Values from experiment

composition, source, shear modulus [GPa]
U, measured, 75.8
Ti, measured, 44.67
"Sn (β, maximum over directions, along 45.7 deg from c in prism plane type II)", measured, 17.85
"Au (Hill average from single-crystal moduli, 298 K)", measured, 27.6
"Ni (Fm-3m, fcc)", measured, 76
"(Mg0.91Fe0.081)2SiO4 (olivine, Hill average of single-crystal constants, 298 K)", measured, 78.67
"Nb (polycrystal, averaged literature data, extrapolated to 0 K with empirical linear temperature law, 0 K)", measured, 38.25
"Nd (P63/mmc, α, double close-packed hexagonal, 300 K)", measured, 16.5
"Pd77.5Ag6Si16.5 (amorphous, using estimated density, 298 K)", measured, 30.1
"Ag (polycrystal, worked, 291 K)", measured, 28.7
"CdS (greenockite, 298 K)", measured, 16.9
W (0 K), measured, 154
"Dy (polycrystal, 300 K)", measured, 27
"TiO2 (polycrystal, tetragonal, isotropic average from single-crystal data, 293 K)", measured, 113
Zn (hexagonal), measured, 43
"UO2 (polycrystal, cubic, 293 K)", measured, 87
"Mg2SiO4 (polycrystal, orthorhombic, polycrystal average from single-crystal data, 293 K)", measured, 81
Fe80B20 (amorphous), measured, 65
"ZnSe (polycrystal, CVD material, treated as isotropic)", measured, 27.4
"SiC (ceramic, approximate value)", measured, 190
Mg, measured, 16.1
"InP (F-43m, zincblende, on (111) plane, derived from elastic constants, along in (111) plane)", measured, 30.2
BaSO4 (barite), measured, 22.3
Pt (293 K), measured, 60.8